compound	Young's modulus (measured) [GPa]
SiC (ceramic, sintered, density 3.15 g/cm3, 293 K)	410